{"formula": "Mg4Zn7", "source": "experimental", "monoclinic angle β [°]": 102}
{"formula": "NdWO4OH", "source": "experimental", "monoclinic angle β [°]": 114}
{"formula": "Pb1.34Mn8O16 (coronadite)", "source": "experimental", "monoclinic angle β [°]": 90}
{"formula": "Na4TiZr2O4(CO3)4 (sabinaite)", "source": "experimental", "monoclinic angle β [°]": 94}
{"formula": "Ca(UO2)2(BO3)2", "source": "experimental", "monoclinic angle β [°]": 97}
{"formula": "Mg3.5Al9Si1.5O20 (sapphirine 2M, synthetic, P21/a setting)", "source": "experimental", "monoclinic angle β [°]": 125}
{"formula": "Bi2Sr2CuO6 (2201, monoclinic A2/a, some Ca on Sr site)", "source": "experimental", "monoclinic angle β [°]": 90}
{"formula": "Fe7.6Ni0.4O6.35(OH)9.65Cl1.25 (powder, akaganeite)", "source": "experimental", "monoclinic angle β [°]": 90}